Q: What density has been measured for H2 (solid, para-hydrogen, at triple point, 13.803 K)?
A: 86.48 kg/m³.